UCu5 is a metallic conductor, and has no band gap.

UCoAl is a metallic conductor, and has no band gap.